formula & method & magnetic order \\
\hline
La1.4Sr1.6Mn2O7 (ferromagnetic MnO2 bilayers, antiferromagnetic interlayer coupling) & experiment & antiferromagnetic \\
ErOOH (P21/m, monoclinic) & experiment & antiferromagnetic \\
In0.99Cr0.01N (film, wurtzite) & experiment & ferromagnetic \\
La0.75Na0.25MnO3 (polycrystal, rhombohedral) & experiment & ferromagnetic \\
CoPd3 & experiment & ferromagnetic \\
Fe3GeTe2 (bulk) & experiment & ferromagnetic \\
NdMg3 (Fm-3m, polycrystal, BiF3 type) & experiment & antiferromagnetic \\
LaMnO3.12 (perovskite, cation-deficient) & experiment & ferromagnetic \\
CePdAl (P-62m, ZrNiAl type, one third of Ce moments stay paramagnetic) & experiment & antiferromagnetic \\
EuH1.86 & experiment & ferromagnetic \\
Fe3Si (Im-3m, bcc, atomically disordered) & experiment & ferromagnetic \\
MnS (γ) & experiment & antiferromagnetic \\
MnPt3 (atomically ordered compound) & experiment & ferromagnetic \\
RhMnSb (F-43m, C1_b half-Heusler) & experiment & ferromagnetic \\
Pr0.65Ca0.35MnO3 (canted-spin below about 110 K, zero field) & experiment & antiferromagnetic \\
BaCoFe17O27 (W-type) & experiment & ferrimagnetic \\